| composition | Poisson's ratio, experimental |
|---|---|
| MgO (Fm-3m, rock salt, Hill average of single-crystal constants, 293 K) | 0.184 |
| Ni (unmagnetised, hard, approximate value, 293 K) | 0.306 |